Experimental results

Task: give the experimental result for NdNi2B2C.
Answer: magnetic order antiferromagnetic

Task: give the experimental result for TbNiAl (P-62m, ZrNiAl type).
Answer: magnetic order antiferromagnetic

Task: give the experimental result for Tb (helical phase at higher temperature).
Answer: magnetic order ferromagnetic

Q: What magnetic order has been measured for Ti0.6Fe0.4O2 (monolayer, exfoliated titania nanosheets, at room temperature, 298 K)?
A: ferromagnetic.

Q: What magnetic order has been measured for Mn2Sb (tetragonal)?
A: ferrimagnetic.

Task: give the experimental result for Dy5Ge2Si2 (Pnma, polycrystal, orthorhombic).
Answer: magnetic order antiferromagnetic

Task: give the experimental result for Cu0.4Co0.6Fe1.6Al0.4O4 (Fd-3m, polycrystal, spinel).
Answer: magnetic order ferrimagnetic

Task: give the experimental result for Ho (conical spiral with net moment along c).
Answer: magnetic order ferromagnetic

Q: What magnetic order has been measured for La0.85Ce0.15Fe12B6?
A: antiferromagnetic.

Task: give the experimental result for La0.5Ca0.5MnO3 (P21/m, CE-type, ferromagnetic zigzag chains coupled antiferromagnetically).
Answer: magnetic order antiferromagnetic

Task: give the experimental result for ErTiO3 (perovskite, at low temperature; ferromagnetic below Curie temperature).
Answer: magnetic order ferrimagnetic

Q: What magnetic order has been measured for ZnMnF6 (ordered VF3 type)?
A: ferromagnetic.

Task: give the experimental result for Nd0.2Sr0.8MnO3 (perovskite, C-type, insulating).
Answer: magnetic order antiferromagnetic

Q: What magnetic order has been measured for La0.825Sr0.175MnO3 (perovskite)?
A: ferromagnetic.

Q: What magnetic order has been measured for Al2Mn2O7 (P2/m, monoclinic layered perovskite)?
A: ferromagnetic.

Task: give the experimental result for MnNiSi (collinear).
Answer: magnetic order ferromagnetic

Task: give the experimental result for FeCl2 (R-3m).
Answer: magnetic order antiferromagnetic

Q: What magnetic order has been measured for Ni53Mn23.5Ga23.5 (polycrystal, 7M martensite, melt-spun ribbon, 300 K)?
A: ferromagnetic.

Task: give the experimental result for Sr2FeMoO6 (ordered perovskite).
Answer: magnetic order ferrimagnetic

Task: give the experimental result for AgCrSe2.
Answer: magnetic order antiferromagnetic

Task: give the experimental result for Sr2MgOsO6 (double perovskite).
Answer: magnetic order antiferromagnetic

Task: give the experimental result for Li2VSe2 (1T).
Answer: magnetic order antiferromagnetic

Q: What magnetic order has been measured for ZnFe2O4 (cubic spinel)?
A: antiferromagnetic.

Task: give the experimental result for Gd2Ti2O7 (Fd-3m, pyrochlore, noncollinear, partially ordered).
Answer: magnetic order antiferromagnetic